- ZnSe: melting point (lab-measured) 1803 K
- Ga2S3 (congruent): melting point (lab-measured) 1363 K
- Na: melting point (lab-measured) 370.95 K
- PdS2: melting point (lab-measured) 1245 K
- V2O5: melting point (lab-measured) 943.15 K
- Mg(NO3)2(H2O)6: melting point (lab-measured) 363 K
- Pr (cI): melting point (lab-measured) 1204 K
- SrCl2 (beta): melting point (lab-measured) 1147 K
- SO3: melting point (lab-measured) 290.1 K
- Cr2O3 (R-3c, α-alumina structure): melting point (lab-measured) 2710 K
- Cr2O3 (R-3c, corundum structure): melting point (lab-measured) 2473 K
- Cu2CdSnTe4: melting point (lab-measured) 743 K
- IF7: melting point (lab-measured) 279.5 K
- Cu3AsS4 (may be onset of peritectic decomposition): melting point (lab-measured) 928 K
- In2S3 (β): melting point (lab-measured) 1373 K
- ThC (Fm-3m, NaCl type): melting point (lab-measured) 2773 K
- Ga (β): melting point (lab-measured) 257 K
- BaCl2: melting point (lab-measured) 1223 K
- CuGd (congruent): melting point (lab-measured) 1103 K
- TlCl: melting point (lab-measured) 702 K
- HgIn2Te4 (defect chalcopyrite (uncertain)): melting point (lab-measured) 980 K
- K2Si2O5: melting point (lab-measured) 1318 K
- O2 (solid, triple point): melting point (lab-measured) 54.3 K
- K2Cr2O7: melting point (lab-measured) 671.15 K